Experimental results

- Pb2Cu5((UO2)2(SeO3)6(OH)6)(H2O)2 (demesmaekerite): unit cell (measured) a = 11.966 Å, b = 10.062 Å, c = 5.632 Å
- Mn2N (anti-α-PbO2 type): unit cell (measured) a = 4.537 Å, b = 5.668 Å, c = 4.909 Å
- CaMg(CO3)2 (R-3, powder, dolomite): unit cell (measured) a = 4.809 Å, c = 16.02 Å
- MgDy (Pm-3m, CsCl type): unit cell (measured) a = 3.784 Å
- Al6BeC5 (hexagonal): unit cell (measured) a = 3.322 Å, c = 16.4 Å
- LaAlO3 (perovskite, hexagonal axes): unit cell (measured) a = 5.364 Å, c = 13.11 Å
- Tl2Ba2CuO6 (I4/mmm): unit cell (measured) a = 3.866 Å, c = 23.225 Å
- Sr4Nd6Si6O24(OH)2 (apatite, hydrothermally synthesized): unit cell (measured) a = 9.62 Å, c = 7.1 Å
- LiZrSe2: unit cell (measured) a = 3.734 Å, c = 6.648 Å
- InOF: unit cell (measured) a = 8.37 Å, b = 10.182 Å, c = 7.03 Å
- LiNbO3 (R3c, near-stoichiometric composition, 298 K): unit cell (measured) a = 5.147 Å, c = 13.856 Å
- Fe2.571Cr0.481Al0.474Si0.474 (Fm-3m, powder, DO3, 298 K): unit cell (measured) a = 5.72 Å
- Np (α): unit cell (measured) a = 4.723 Å, b = 4.887 Å, c = 6.663 Å
- Ca10(PO4)6Cl2 (P63/m, apatite): unit cell (measured) a = 9.59 Å, c = 6.767 Å
- Pd5As2 (trigonal polytype, c = 27.48 A): unit cell (measured) c = 27.48 Å
- AgPbAsS3 (marrite, monoclinic): unit cell (measured) a = 7.291 Å